Experimental results

In the laboratory, NaCl (at 2 MHz, 293 K) shows a static permittivity of 5.62.